composition	formation enthalpy (measured) [kJ/mol]
KCl (Fm-3m, NaCl type)	-436
Fe2O3 (haematite, 298 K)	-824.2
PbF2 (beta)	-676.13
H3PO4 (298 K)	-1281